In the laboratory, TiSi2 shows a work function of 3.95 eV.
According to lab measurements, Ge has a work function of 4.55 eV.